ZrB2 (298 K) by measurement -> work function 3.74 eV
ThO2 (effective work function at T, 1300 K) by measurement -> work function 3.06 eV
Mo (approximate, electrode metal) by measurement -> work function 4.53 eV
Ni (average of reported values) by measurement -> work function 4.96 eV
Co by measurement -> work function 4.9 eV
Ca24Al28O64 (C12A7:e- electride, electride, cage oxygen ions replaced by electrons) by measurement -> work function 2.4 eV
Rb (Im-3m, bcc) by measurement -> work function 2.09 eV
PuC (Richardson constant 404 A/cm2K2) by measurement -> work function 3.4 eV